As measured, Si (diamond structure, transverse) is found to have an electron mass of 0.1905 m_e.
Si (averaged effective mass) was studied experimentally, and its electron mass equals 0.26 m_e.
As measured, Bi2Se3 is found to have an electron mass of 0.155 m_e.
GaAs (300 K) was studied experimentally, and its electron mass equals 0.0632 m_e.
InAs (band-edge, 290 K) was studied experimentally, and its electron mass equals 0.0223 m_e.
Kr (solid, from Wannier series of methyl iodide impurity) was studied experimentally, and its electron mass equals 0.5 m_e.
As measured, AgBr (Fm-3m, rocksalt, polaron mass) is found to have an electron mass of 0.288 m_e.
InSb (1.8e+18 carriers per cm³, n-type, at the Fermi level of a degenerate sample) was studied experimentally, and its electron mass equals 0.041 m_e.
As measured, GaAs (F-43m, zincblende, 300 K) is found to have an electron mass of 0.063 m_e.
As measured, GaSb (F-43m, zincblende, 300 K) is found to have an electron mass of 0.044 m_e.
Ge (Fd-3m, diamond, transverse, 30 to 100 K) was studied experimentally, and its electron mass equals 0.0807 m_e.
GaAs (7e+18 carriers per cm³, n-type) was studied experimentally, and its electron mass equals 0.092 m_e.
As measured, GaSb (F-43m, zincblende, 300 K) is found to have an electron mass of 0.045 m_e.
As measured, Hg0.8025Cd0.1975Te (8e+15 carriers per cm³, n-type, degenerate, at the Fermi level, 4.2 K) is found to have an electron mass of 0.0092 m_e.
Si (Fd-3m, diamond, longitudinal, 4 K) was studied experimentally, and its electron mass equals 0.9163 m_e.
InAs (300 K) was studied experimentally, and its electron mass equals 0.027 m_e.